WSi2 (along a) was studied experimentally, and its linear thermal expansion coefficient equals 7.1 10⁻⁶/K.